Task: give the experimental result for WS2 (indirect, multilayer).
Answer: band gap 1.4 eV

Task: give the experimental result for In2S3 (film, n-type).
Answer: band gap 2.1 eV

Q: What band gap has been measured for WSe2 (monolayer, 1T', topologically nontrivial gap)?
A: 0.13 eV.

Task: give the experimental result for ZnGeP2 (chalcopyrite, pseudodirect, lowest interband transition A).
Answer: band gap 1.99 eV

Task: give the experimental result for KNiF3 (Pm-3m, cubic perovskite, approximate value).
Answer: band gap 6.2 eV

Task: give the experimental result for AlP (0 K value from Varshni fit to temperature dependence, 0 K).
Answer: band gap 2.52 eV

Q: What band gap has been measured for BN (P63/mmc, hexagonal (h-BN), indirect, 10B-enriched, photoluminescence, 8 K)?
A: 5.95 eV.

Task: give the experimental result for Ga2S3 (F-43m, α, zincblende type).
Answer: band gap 2.85 eV

Q: What band gap has been measured for Ga2Se3 (zinc blende)?
A: 1.9 eV.

Task: give the experimental result for ZnSe (cubic, -43m).
Answer: band gap 2.68 eV

Task: give the experimental result for AlN.
Answer: band gap 6.13 eV

Q: What band gap has been measured for ZnSnP2 (I-42d, chalcopyrite)?
A: 1.66 eV.

Task: give the experimental result for ZnSiAs2 (I-42d, chalcopyrite, 300 K).
Answer: band gap 1.74 eV

Q: What band gap has been measured for Cu2O (cubic, direct, 0 K)?
A: 2.17 eV.

Task: give the experimental result for SiO2 (298 K).
Answer: band gap 9.1 eV

Task: give the experimental result for TiO2 (anatase).
Answer: band gap 3.3 eV

Task: give the experimental result for BaTiO3.
Answer: band gap 3.23 eV

Task: give the experimental result for GaAs (chromium-compensated).
Answer: band gap 1.42 eV

Task: give the experimental result for In0.52Al0.48As (film, band-edge PL peak energy, epilayer on InP, photoluminescence, 10 K).
Answer: band gap 1.58 eV

Q: What band gap has been measured for Xe (Fm-3m, fcc)?
A: 9.3 eV.

Q: What band gap has been measured for In0.5Ga0.5P (nearly fully disordered group III sublattice, approximate)?
A: 1.9 eV.

Q: What band gap has been measured for AgGaS2 (I-42d, chalcopyrite, direct, 298 K)?
A: 2.64 eV.

Task: give the experimental result for Si (Si136, direct).
Answer: band gap 1.9 eV

Task: give the experimental result for Cs2Hg6S7.
Answer: band gap 1.61 eV

Task: give the experimental result for InP (0 K value of Varshni fit, 0 K).
Answer: band gap 1.42 eV

Q: What band gap has been measured for Ga0.5In0.5P (film, CuPt-type (111) ordered, grown at 625 C)?
A: 1.84 eV.

Task: give the experimental result for ZnSe (P63mc, wurtzite, direct, 300 K).
Answer: band gap 2.8 eV

Task: give the experimental result for B (R-3m, β (rhombohedral)).
Answer: band gap 1.6 eV

Q: What band gap has been measured for PbGa2GeSe6?
A: 1.96 eV.

Q: What band gap has been measured for CdSb (Pbca, orthorhombic, indirect)?
A: 0.49 eV.

Q: What band gap has been measured for GaP (indirect; same value listed for 0 K and room temperature)?
A: 2.26 eV.

Task: give the experimental result for CoSbS (from high-temperature resistivity, resistivity Arrhenius fit).
Answer: band gap 0.69 eV